Laboratory data

(NH4)2.77Rb0.23Ga2(PO4)3 (monoclinic) was studied experimentally, and its monoclinic angle β equals 111.37 °.
Tm2O2SO4 (powder) was studied experimentally, and its monoclinic angle β equals 107.42 °.
As measured, Zr(HPO4)0.85(HPO3)1.15(H2O)0.5 (powder) is found to have a monoclinic angle β of 115.7 °.
Ca9B26O34(OH)24Cl4(H2O)13 (ruitenbergite) was studied experimentally, and its monoclinic angle β equals 114.85 °.
PbCa3Zn4(SiO4)4 (esperite) was studied experimentally, and its monoclinic angle β equals 90 °.
As measured, Fe(H2AsO4)3(H2O)5 (kaatialaite) is found to have a monoclinic angle β of 91.77 °.
SnI2 was studied experimentally, and its monoclinic angle β equals 92 °.
As measured, Mn(NO3)2(H2O)4 is found to have a monoclinic angle β of 113.5 °.